BaZn0.75Fe6.25O11 (Y-type hexaferrite, 298 K) | experimental | saturation magnetisation 0.24 T
Fe0.513Co0.487 (composition converted from nominal 50 wt% Co) | experimental | saturation magnetisation 2.45 T